Measured properties

[experimental] InSe (R3m, γ-GaSe type): unit cell = a = 4.015 Å
[experimental] MnCr2O4 (Fd-3m, spinel): unit cell = a = 8.49 Å
[experimental] GaN (300 K): unit cell = a = 3.189 Å, c = 5.186 Å
[experimental] TiAl (P4/mmm, L1_0): unit cell = a = 4.001 Å, c = 4.071 Å
[experimental] Eu2PBr (R-3m, anti-NaFeO2 type): unit cell = a = 4.385 Å, c = 21.9 Å
[experimental] Fe3W3C (cubic): unit cell = a = 11.06 Å
[experimental] Dy2Ca2Ba2Cu2Ti4O17 (sextuple perovskite): unit cell = a = 3.844 Å
[experimental] B4.55C (polycrystal, rhombohedral): unit cell = a = 5.609 Å, c = 12.082 Å
[experimental] La0.67Ba0.22Sr0.11MnO3 (powder, orthorhombic perovskite, 298 K): unit cell = a = 5.493 Å, b = 7.797 Å, c = 5.527 Å
[experimental] Na3AlSiTe4: unit cell = a = 7.47 Å, b = 4.34 Å, c = 8.52 Å
[experimental] Ni13Ga7 (γ, hexagonal): unit cell = a = 4.005 Å, c = 5.018 Å
[experimental] CuBi2O4 (film, tetragonal, electrodeposited at 4.0 V): unit cell = a = 8.461 Å, c = 5.802 Å
[experimental] Ga (A11): unit cell = a = 4.52 Å, b = 4.51 Å, c = 7.65 Å
[experimental] InN (P63mc, wurtzite): unit cell = a = 3.53 Å, c = 5.69 Å
[experimental] CaCO3 (R-3c, calcite): unit cell = a = 4.99 Å, c = 17.1 Å
[experimental] Ga (orthorhombic, 297 K): unit cell = a = 4.52 Å, b = 4.526 Å, c = 7.663 Å
[experimental] H2O (P63/mmc, ice I (hexagonal)): unit cell = a = 4.535 Å
[experimental] Pb5Sb4S11 (β, orthorhombic, axis setting a > b > c): unit cell = a = 23.49 Å, b = 21.245 Å, c = 4.02 Å
[experimental] NaNO2 (458 K): unit cell = a = 3.671 Å, b = 5.67 Å, c = 5.341 Å
[experimental] ZnGeN2 (wurtzite-like monoclinic): unit cell = a = 3.167 Å, b = 5.194 Å, c = 3.167 Å
[experimental] Ba2InSbO6 (cubic, simple perovskite subcell): unit cell = a = 4.136 Å
[experimental] Cs0.35V3O7 (hexagonal, true supercell): unit cell = a = 29.64 Å, c = 18.03 Å
[experimental] Pb6K4(AsO4)4(SO4)2 (P63/m, apatite): unit cell = a = 10.13 Å, c = 7.459 Å
[experimental] Pb3SeO5 (tetragonal): unit cell = a = 3.92 Å, c = 5.37 Å